Values from experiment

formula	density (lab-measured) [g/cm³]
B4C (rhombohedral)	2.52
Ba0.4Sr0.6Nb2O6 (tungsten bronze, approximate)	5.4
MnCl2(H2O)4 (monoclinic, specific gravity)	2.01
Ca2MnAl2BSi4O15(OH) (manganaxinite)	3.31
CuAl2 (I4/mcm, C16)	4.357
SrSm2S4 (cubic)	5.4
TiSi2 (orthorhombic)	4.07
Os2Si3 (Pbcn, orthorhombic, Ru2Si3 type)	11.15
GaP (F-43m, zincblende)	4.136
Cu2O (Pn-3m, cuprite, from cell volume)	6.104
In (distorted ccp)	7.31
NaAl2(OH)2AlSi3O10 (paragonite)	2.893
CsH	3.42
Ni (commercial purity, from specific gravity)	8.89
Bi2WO6	9.5
CuAl4(SO4)(OH)12(H2O)3 (chalcoaluminite)	2.29
Ge5Bi2Te8 (trigonal)	6.936
Cu50Zr50 (amorphous, metallic glass)	7.3
(MnO)0.253(ZnO)0.221(Fe2O3)0.526 (ceramic, hot-pressed, porosity below 1%)	5.1
Ag2CdGeS4 (orthorhombic, calculated from X-ray cell)	4.827
MgFe2O4 (spinel, X-ray density)	4.52
Al3(UO2)4(PO4)4(OH)5(H2O)5 (triangulite, triclinic, calculated from X-ray cell)	3.68
CdLa2Se4 (I-43d, Th3P4 type)	6.63
CuHoPbSe3 (orthorhombic)	7.806